[measured] CaFe3(SiO4)2(OH) (at 589 nm, ilvaite, monoclinic): refractive index = 1.9
[measured] Na0.2Ca0.8Al1.8Si2.2O8 (at 589 nm, bytownite, greatest principal value): refractive index = 1.6